Measured properties

[measured] Pb0.90Sr0.10Zr0.53Ti0.47O3 (ceramic): ferroelectric Curie temperature = 290 °C
[measured] BaLi0.4Al1.6F0.8O3.2 (hexagonal): ferroelectric Curie temperature = 134 °C
[measured] KNbO3 (cubic to tetragonal, on cooling): ferroelectric Curie temperature = 435 °C
[measured] BaTiO3 (ceramic, doped with 0.3 mol% La): ferroelectric Curie temperature = 111 °C
[measured] LiTaO3 (trigonal, 3m): ferroelectric Curie temperature = 720 °C
[measured] Pb(Zr0.95Ti0.05)O3 (ceramic, with 1 wt% Sb2O5 added): ferroelectric Curie temperature = 202 °C
[measured] NH4V(SO4)2(H2O)12 (alum): ferroelectric Curie temperature = -157 °C
[measured] K4Fe(CN)6(H2O)3: ferroelectric Curie temperature = -22 °C